Measured properties

- Au (average over orientations, inert atmosphere, 1173 K): mean surface energy (measured) 1.4 J/m²